{"formula": "Mn (δ, bcc)", "source": "lab-measured", "melting point [°C]": 1234}
{"formula": "Cs (Im-3m, bcc)", "source": "lab-measured", "melting point [°C]": 28.4}
{"formula": "Hg3Te2I2 (monoclinic, incongruent)", "source": "lab-measured", "melting point [°C]": 501}
{"formula": "Lu2SiO5", "source": "lab-measured", "melting point [°C]": 2100}
{"formula": "Ag7AsS6 (arsenic billingsleyite)", "source": "lab-measured", "melting point [°C]": 571}
{"formula": "MnCl2 (CdCl2 type)", "source": "lab-measured", "melting point [°C]": 654}
{"formula": "Na2CO3(H2O)10", "source": "lab-measured", "melting point [°C]": 32}
{"formula": "P2O5", "source": "lab-measured", "melting point [°C]": 563}
{"formula": "NOCl (solid, triple point)", "source": "lab-measured", "melting point [°C]": -59.6}
{"formula": "TiN", "source": "lab-measured", "melting point [°C]": 3205}
{"formula": "H2SO4(H2O)4", "source": "lab-measured", "melting point [°C]": -28.8}
{"formula": "CsNa2 (incongruent)", "source": "lab-measured", "melting point [°C]": -8}
{"formula": "TcOF4", "source": "lab-measured", "melting point [°C]": 133}
{"formula": "TaB2 (hexagonal)", "source": "lab-measured", "melting point [°C]": 3040}
{"formula": "Ti2Co (incongruent, peritectic)", "source": "lab-measured", "melting point [°C]": 1055}
{"formula": "PbSO4 (starts to decompose at 1000 C)", "source": "lab-measured", "melting point [°C]": 1170}
{"formula": "NaAlSi3O8 (albite, congruent)", "source": "lab-measured", "melting point [°C]": 1118}
{"formula": "CsCl", "source": "lab-measured", "melting point [°C]": 626}
{"formula": "CuInSnS4", "source": "lab-measured", "melting point [°C]": 916}
{"formula": "Cu", "source": "lab-measured", "melting point [°C]": 1100}
{"formula": "TiS2 (hexagonal)", "source": "lab-measured", "melting point [°C]": 1540}
{"formula": "Y3Al5O12", "source": "lab-measured", "melting point [°C]": 1940}
{"formula": "Ti3Cu4 (incongruent, peritectic)", "source": "lab-measured", "melting point [°C]": 916}
{"formula": "FeI2", "source": "lab-measured", "melting point [°C]": 594}